Experiment gives LaAlO3 (perovskite, pseudocubic cell) a unit cell of a = 3.79 Å.